Measured properties

formula, source, diffusion coefficient [cm²/s]
"FeS (self-diffusion, Fe-deficient, S2 pressure 0.659 hPa, for Fe, 1073 K)", lab-measured, 1.5e-07